Reported measurements

- Sr2B11O16(OH)5(H2O) (at 589 nm, veatchite, single value for biaxial crystal): refractive index (measured) 1.553
- SiO2 (amorphous, red light): refractive index (measured) 1.457
- KMgClSO4(H2O)3 (at 589 nm, kainite, least principal value): refractive index (measured) 1.495
- TiO2 (I41/amd, at 589 nm, anatase, in the basal plane): refractive index (measured) 2.6